Values from experiment

formula	refractive index (experimental)
Mg3B7O13Cl (at 589 nm, boracite, greatest principal value)	1.7